Experimental results

- Sr0.4Ca0.6TiO3 (ceramic, at 1.3 GHz): static permittivity (lab-measured) 218
- ZrO2 (film, capacitor film, approximate): static permittivity (lab-measured) 11.5